Measured properties

Al5Sb3O14(OH)2 (C2/m, at 589 nm, bahianite, least principal value) by measurement -> refractive index 1.81